Experimental results

Ag2F (powder, hexagonal, CdI2 type) by measurement -> unit cell a = 2.996 Å, c = 5.691 Å
V3Ge (Pm-3n, A15) by measurement -> unit cell a = 4.77 Å
Cd2SnO4 (298 K) by measurement -> unit cell a = 5.567 Å, b = 9.887 Å, c = 3.192 Å
CaAl2Si4O12(H2O)4 (laumontite, unique axis c, gamma 111.9 deg) by measurement -> unit cell a = 7.549 Å, b = 14.74 Å, c = 13.072 Å
Zn0.6Ge0.4Mn2O4 (spinel, solid solution at the cubic-tetragonal composition boundary, 298 K) by measurement -> unit cell a = 8.5 Å
CuTeI (orthorhombic, superstructure cell) by measurement -> unit cell a = 24.258 Å, b = 24.292 Å, c = 14.611 Å
Li2Ge3Sb2Te7 (cubic) by measurement -> unit cell a = 6.032 Å
Ag2HgI4 (α, B3 type) by measurement -> unit cell a = 6.396 Å
Ba3Mn6Se(GeSe4)4(H2O)19 (triclinic) by measurement -> unit cell a = 12.184 Å, b = 15.089 Å, c = 15.868 Å
LaZn (Pm-3m, CsCl type, 298 K) by measurement -> unit cell a = 3.759 Å
Zn(OH)1.5F0.5 (P-3m1, C6 type, disordered layer structure) by measurement -> unit cell a = 3.19 Å, c = 4.65 Å
SrFeO2.84 (perovskite) by measurement -> unit cell a = 3.851 Å, c = 3.867 Å
Nd2Zr2O7 (Fd-3m, pyrochlore) by measurement -> unit cell a = 10.67 Å
CaBe13 (Fm-3c, NaZn13 type) by measurement -> unit cell a = 10.31 Å
Nd1.5Gd0.5Fe16CoN2.9 (R-3m, powder, Th2Zn17 type, 298 K) by measurement -> unit cell a = 8.932 Å, c = 12.42 Å
Au3Zn (Fm-3m, α, A1, phase above 420 °C, quenchable) by measurement -> unit cell a = 4.031 Å